ZrSiO4 (I41/a, scheelite) was studied experimentally, and its unit cell equals a = 4.734 Å.